compound, source, melting point [°C]
K3NbF8, lab-measured, 760
TlNO2, lab-measured, 182
"FeAl3 (C2/m, θ, monoclinic, incongruent)", lab-measured, 1157
CSe2, lab-measured, -45.5
Pr2(MoO4)3, lab-measured, 1030
"Ga2S3 (Cc, monoclinic, wurtzite superstructure)", lab-measured, 1090
Gd2SiO5 (Ce-activated), lab-measured, 1950
FeV2O4 (spinel), lab-measured, 1750
PbSe (rocksalt), lab-measured, 1081
PbCl2, lab-measured, 495
"La2O2S (P-3m1, hexagonal)", lab-measured, 2070
TiN (mean value), lab-measured, 2950
K10Zn4Ge4S17 (congruent), lab-measured, 656
Sm2Ge2Se7 (congruent), lab-measured, 980
TaN, lab-measured, 3070
MnI2, lab-measured, 638
K4Ge4Se10, lab-measured, 606
MoC, lab-measured, 2600
"XeO4 (solid, approximate)", lab-measured, -40
Se (gray), lab-measured, 220.2
Mg2Sn, lab-measured, 771
MnAl3, lab-measured, 880
TeCl4, lab-measured, 229
Ag16Ge3Te11 (incongruent), lab-measured, 610
AgBr, lab-measured, 426
Mn2P2O7, lab-measured, 1196
CaFeSiO4, lab-measured, 1208
HNO3 (solid), lab-measured, -41.3
Tm2O3, lab-measured, 2400
CoCl2, lab-measured, 730
"Ca (β, bcc)", lab-measured, 842
Ca4GdO(BO3)3, lab-measured, 1480